Reported measurements

Cd by measurement -> Young's modulus 53.9 GPa
Si3N4 (whisker, along its axis) by measurement -> Young's modulus 379.2 GPa
ZnSe (polycrystal) by measurement -> Young's modulus 71 GPa
SiO2 (amorphous, silica glass) by measurement -> Young's modulus 76 GPa
Si3N4 (ceramic, typical sintered body) by measurement -> Young's modulus 305 GPa
SiC (ceramic, alpha, sintered, >98 wt% SiC, bulk density 3.14-3.18 g/cm3, 1273 K) by measurement -> Young's modulus 378 GPa
Zr (crystal bar, 297 K) by measurement -> Young's modulus 96.5 GPa
Ti0.7163Cr0.2837 (polycrystal, β (bcc), VRH average of measured single-crystal constants) by measurement -> Young's modulus 109.8 GPa
C0.74N0.26 (amorphous, film, sputtered at 30% N2/Ar, low density 1.2 g/cm3) by measurement -> Young's modulus 130 GPa
BaTiO3 (ceramic, approximate, piezoelectric ceramic) by measurement -> Young's modulus 110 GPa
Mo (Im-3m, bcc, 298 K) by measurement -> Young's modulus 324 GPa
Co (dense planes) by measurement -> Young's modulus 210 GPa